Reported measurements

By experiment, one obtains for CaSi2 (hR6, Si(2)-Si(2), for Si-Si) a bond length of 2.52 Å. Measurements on Al5BO9 (mean over BO3 triangle, for B-O, 298 K) yield a bond length of 1.3769 Å. By experiment, one obtains for Sr (Im-3m, γ, bcc, for Sr-Sr, 887 K) a bond length of 4.2 Å. By experiment, one obtains for MnO (Fm-3m, rock-salt, for Mn-O) a bond length of 2.22 Å. Measurements on BaTi0.96Ce0.04O3 (for Ba-O) yield a bond length of 2.839 Å. By experiment, one obtains for InSe (for In-Se) a bond length of 2.64 Å. Measurements on CuCl (sphalerite, for Cu-Cl) yield a bond length of 2.34 Å. By experiment, one obtains for Gd2Fe17 (R-3m, powder, Th2Zn17 type, annealed at 1050 C, for Gd-Fe) a bond length of 2.95 Å. Measurements on AgTlSe2 (film, hP24, for Ag-Se) yield a bond length of 2.68 Å. Measurements on KPO2F2 (for P-O) yield a bond length of 1.47 Å. Measurements on XeFSb2F11 (terminal bond in XeF+, for Xe-F) yield a bond length of 1.84 Å. Measurements on Tc2O7 (mean to terminal oxygen, for Tc-O) yield a bond length of 1.673 Å. By experiment, one obtains for BNS2Cl6 (P21/c, third of four in BCl4 anion, for B-Cl) a bond length of 1.845 Å. By experiment, one obtains for MnCl2(H2O)2 (longer of two Mn-Cl bonds, for Mn-Cl) a bond length of 2.592 Å. Measurements on Ba2Si5N8 (Pmn21, shortest Ba(1)-N bond, Ba(1)-N(5), for Ba-N) yield a bond length of 2.706 Å. By experiment, one obtains for V4O7 (mean metal-ligand distance, 6-coordinate, for V-O) a bond length of 1.98 Å. By experiment, one obtains for PuAl3 (P63/mmc, PuAl3 type, for Al-Al) a bond length of 2.76 Å. Measurements on Er2Mn2O7 (pyrochlore, for Mn-O) yield a bond length of 1.91 Å. Measurements on K1.75Pt(CN)4(H2O)1.5 (Pt-Pt spacing along chain, for Pt-Pt) yield a bond length of 2.96 Å. Measurements on TiO2 (I41/amd, anatase, 2 of 6 bonds, for Ti-O) yield a bond length of 1.964 Å. By experiment, one obtains for KB5O8 (mean over BO4 tetrahedra, for B-O) a bond length of 1.46 Å. Measurements on Li (Fm-3m, fcc, cold worked, for Li-Li, 78 K) yield a bond length of 3.11 Å. By experiment, one obtains for NaClO2(H2O)3 (P-1, longer of two Cl-O bonds in chlorite ion, for Cl-O) a bond length of 1.564 Å. By experiment, one obtains for (ClSON)3 (α, molecular solid, ring bonds, for N-S) a bond length of 1.564 Å. By experiment, one obtains for SiS2 (SiS2 type (oI12), for Si-S) a bond length of 2.14 Å. By experiment, one obtains for CaMg(CO3)2 (R-3, dolomite, corrected for libration, for C-O, 873 K) a bond length of 1.293 Å. By experiment, one obtains for CaMgSi2O6 (C2/c, diopside, Si-O(3) bond, longer, for Si-O) a bond length of 1.69 Å. By experiment, one obtains for MnF3 (shortest bonds of distorted octahedron, for Mn-F) a bond length of 1.79 Å. By experiment, one obtains for PbSe (Fm-3m, rock-salt, for Pb-Se) a bond length of 3.062 Å. By experiment, one obtains for CuScSi (P-62m, powder, Fe2P type, for Cu-Si) a bond length of 2.49 Å. Measurements on Zn(NH3)4Mo(O2)4 (I-4, for Mo-O) yield a bond length of 1.97 Å. Measurements on Mg2SiO4 (Pnma, forsterite, Si-O(1) bond, for Si-O, 1323 K) yield a bond length of 1.613 Å.